Laboratory data

- MgSO4(H2O)7 (at 589 nm, epsomite): refractive index (lab-measured) 1.433